Laboratory data

Researchers measured Au (printed as specific gravity, 273 K) and found that its density is 19.265 g/cm³.

Researchers measured Cu (Fm-3m, fcc, technically pure, 293 K) and found that its density is 8.93 g/cm³.

Researchers measured PaO2 (face-centred cubic) and found that its density is 10.472 g/cm³.

When H2O (ice I, 270 K) is measured, the density is 0.9175 g/cm³.

When CrO3 (orthorhombic) is measured, the density is 2.81 g/cm³.

Researchers measured NaFe9(OH)10(PO4)6(H2O)5 (kidwellite) and found that its density is 3.34 g/cm³.

When Rh3Sn2S2 (trigonal) is measured, the density is 8.243 g/cm³.

Researchers measured CsI (undoped) and found that its density is 4.5 g/cm³.

Researchers measured AgP2 and found that its density is 5.01 g/cm³.

Researchers measured NaNO3 (given as specific gravity) and found that its density is 2.257 g/cm³.

When YAlO3 (perovskite, 0.5% Ce-doped) is measured, the density is 5.3 g/cm³.

When SnI4 (cubic, 293 K) is measured, the density is 4.47 g/cm³.

Researchers measured S (α (orthorhombic), 298 K) and found that its density is 2.09 g/cm³.

Researchers measured SiC (β, cubic) and found that its density is 3.21 g/cm³.

When CdCr2Se4 (monoclinic defect-NiAs, high-pressure phase retained by quenching, 298 K) is measured, the density is 5.77 g/cm³.

Researchers measured BaCeSn2S6 (orthorhombic, calculated from X-ray cell) and found that its density is 4.899 g/cm³.

When U6Co (tetragonal) is measured, the density is 17.7 g/cm³.

When SrO2(H2O)8 (tetragonal) is measured, the density is 1.947 g/cm³.

When K2Ca5(SO4)6(H2O) (C2/c, görgeyite) is measured, the density is 2.95 g/cm³.

Researchers measured FeS2 (pyrite, specific gravity) and found that its density is 4.94 g/cm³.

When PbO (yellow) is measured, the density is 9.642 g/cm³.

When AmSi1.88 (I41/amd, powder, alpha-ThSi2 type, X-ray density) is measured, the density is 8.92 g/cm³.

Researchers measured ThSiTe (powder, tetragonal, directly measured) and found that its density is 7.97 g/cm³.

When SiO2 (amorphous, fiber) is measured, the density is 2.2 g/cm³.

Researchers measured SnCl2 (Pnma, orthorhombic, 298 K) and found that its density is 3.95 g/cm³.

When CaSiO3 (wollastonite, triclinic) is measured, the density is 2.91 g/cm³.

Researchers measured PbF2 (orthorhombic, 298 K) and found that its density is 8.44 g/cm³.

When Mn2SiO3(OH)2(H2O) (nchwaningite) is measured, the density is 3.2 g/cm³.

When Rb2Mn(SeO4)2(H2O)6 is measured, the density is 2.763 g/cm³.

Researchers measured (NH4)2S2O8 (P21/c) and found that its density is 1.98 g/cm³.

When LiAlB2O5 (C2/c, powder, X-ray density) is measured, the density is 2.229 g/cm³.

Researchers measured DyMn2O5 (Pbam) and found that its density is 6.5 g/cm³.